Experimental results

Dy0.48Er0.32Gd0.2Co2 (F-43m, polycrystal, cubic C15 superstructure, upper of two magnetic transitions) | measured | Curie temperature 179 K